Experimental results

Experiment gives Na3AlF6 (film, at 500 nm, electron-beam evaporated) a refractive index of 1.35.
Experiment gives SiO2 (amorphous, at 13.4 nm) a refractive index of 0.977.